GaP0.8As0.2
Band gap: 2.2 eV

B6P
Band gap: 3.3 eV